Al (298 K) by measurement -> elastic constant C11 107.5 GPa
KBr (300 K) by measurement -> elastic constant C11 34.63 GPa
ZnS (zinc blende, 298 K) by measurement -> elastic constant C11 107.9 GPa
GaAs by measurement -> elastic constant C11 119.2 GPa